Values from experiment

composition, source, Young's modulus [GPa]
"Al2O3 (ceramic, 99.9% purity, about 99% dense)", lab-measured, 396.6
Fe (α (bcc)), lab-measured, 210
Cu (fibre or wire), lab-measured, 108
"Fe (polycrystal, soft iron, 298 K)", lab-measured, 211
PbTe, lab-measured, 70
"Si3N4 (ceramic, hot pressed, density 3.27 g/cm3)", lab-measured, 310
Fe (bcc), lab-measured, 211.4
"Al2O3 (R-3c, α)", lab-measured, 392
"SrF2 (Hill average of single-crystal elastic constants, 300 K)", lab-measured, 89.1
Fe0.83Ga0.17 (along [100]), lab-measured, 65
"TiC (ceramic, typical technical grade)", lab-measured, 422
"Ta (Im-3m, polycrystal, bcc, 298 K)", lab-measured, 185.7
"Cu (polycrystal, oxygen-free high-conductivity, annealed)", lab-measured, 115
"Y2O3 (ceramic, 298 K)", lab-measured, 172
"ZrB2 (polycrystal value derived from single-crystal data, 1273 K)", lab-measured, 490
"ZnSe (polycrystal, Irtran 4, hot-pressed, 298 K)", lab-measured, 71
Fe (typical value), lab-measured, 210
ZrC (face-centered cubic), lab-measured, 412
"Al2O3 (fiber FP, parallel to fiber axis)", lab-measured, 385
"Ca (Fm-3m, fcc)", lab-measured, 20.6
"Ce (polycrystal, 300 K)", lab-measured, 31.8
VC (cubic), lab-measured, 430
Si, lab-measured, 137
"Be (polycrystal, O-30H grade, slight BeO content)", lab-measured, 303
"Cu (polycrystal, electrodeposited at 30 mA/cm2, as-deposited, in-plane tension)", lab-measured, 110
Re, lab-measured, 470
Fe (120 K), lab-measured, 221.7
"Al2O3 (ceramic, dense-sintered, 293 K)", lab-measured, 341.27
Hf (644 K), lab-measured, 97
Al2O3 (density 3.9 g/cm3), lab-measured, 365
"MgAl2O4 (ceramic, spinel)", lab-measured, 234
W, lab-measured, 437.3